Reported measurements

composition & method & unit cell \\
\hline
Y2Ba4Cu7O14 (orthorhombic 247) & experiment & a = 3.85 Å, b = 3.87 Å, c = 50.2 Å \\
RbBF4 (BaSO4 type) & experiment & a = 9.07 Å, b = 5.6 Å, c = 7.23 Å \\
Ni2P (P-62m, Ni2P type, annealed at 900 C, multiphase sample) & experiment & a = 5.876 Å, c = 3.382 Å \\
Ba24Mn11Zn11Fe156O280 (P-3m1, 76Ha) & experiment & c = 183.1 Å \\
K0.86ZrS2 (K in both octahedral and trigonal prismatic sites) & experiment & a = 3.666 Å \\
Ni3Al2SiO8 (phase V, quenched from high pressure) & experiment & a = 5.665 Å, b = 8.59 Å, c = 8.097 Å \\
Co(OH)1.5(NO3)0.5 (P-3m1, CdI2 type (C6)) & experiment & a = 3.18 Å, c = 6.97 Å \\
ZrH1.93 (ε, face-centred tetragonal cell, in two-phase Zr-Y hydride, 298 K) & experiment & c = 4.45 Å \\